Values from experiment

- TbH2.97 (polycrystal): Curie-Weiss temperature (measured) -7 K
- Gd1.2Mo6Se8 (R-3, polycrystal, Chevrel): Curie-Weiss temperature (measured) -1.73 K